Reported measurements

| compound | band gap [eV], experimental |
|---|---|
| BaSe (Fm-3m, NaCl structure, indirect, X-Gamma, 2 K) | 3.42 |
| MgO | 8.3 |
| Bi2Te2Se (maximum of Bi2Te3-Bi2Se3 solid solutions, near this composition) | 0.29 |
| InSb (F-43m, zincblende, direct, 0 K) | 0.23 |
| GaAs (300 K) | 1.5 |
| Na8Mn2(Ge2Se6)2 (monoclinic) | 1.95 |
| Cs3Sb2I9 (2D perovskite) | 2.05 |
| C (diamond, indirect, 298 K) | 5.5 |